| formula | melting point [°C], measured |
|---|---|
| B | 2050 |
| Ga2Se3 (cubic) | 1020 |
| Al (approximate) | 657.3 |
| RbI(SO2)4 | 13.5 |
| NaBr | 750 |
| TiO2 | 1870 |
| FeCl2 (hexagonal) | 677 |
| Yb (cubic) | 824 |
| Ta | 3002 |
| Al2O3 (polycrystal, α, fibre) | 2045 |
| BaWO4 (tetragonal) | 1475 |
| KCN (cubic) | 634.5 |
| Ni (coarsely rounded value) | 1450 |
| (MnSO4)2K2SO4 | 845 |
| Xe (solid, triple point at 81.6 kPa) | -111.75 |
| Tb2O3 | 2400 |
| Pb4SiO6 (incongruent) | 725 |
| CoO (cubic) | 1830 |
| MoSeCl9 (MoCl5.SeCl4, congruent) | 192 |
| Na2Ca(CO3)2 (hexagonal, in CO2 gas) | 812 |
| Na3PO4(H2O)12 (incongruent) | 65 |
| SrSi2 (cubic) | 1100 |
| SeAlCl7 | 163.8 |
| TiC | 3150 |
| Ni3Pb2S2 (incongruent) | 760 |
| KCaCl3 (chlorocalcite) | 754 |
| InAs | 943 |
| La2TiO5 (congruent) | 1700 |
| HfSiO4 (hafnon, incongruent, to monoclinic HfO2 + liquid) | 1750 |
| TiN (cubic) | 3290 |
| KSr2Nb5O15 (tetragonal tungsten bronze) | 1470 |
| MgFe2O4 (Fd-3m, spinel, congruent) | 1750 |